Experimental results

Cd (P63/mmc, A3, along c, 293 to 373 K) by measurement -> linear thermal expansion coefficient 52.6 10⁻⁶/K
CsZr2(PO4)3 (mean linear coefficient, 73 to 1273 K) by measurement -> linear thermal expansion coefficient 0 10⁻⁶/K
Hg (solid, in the basal plane, 153 K) by measurement -> linear thermal expansion coefficient 37.5 10⁻⁶/K
Al2O3 (sapphire, in the basal plane) by measurement -> linear thermal expansion coefficient 7.7 10⁻⁶/K